Band-gap energy
- ruthenium diantimonide: 0.3 eV
- CeRu2Ge2: 0 eV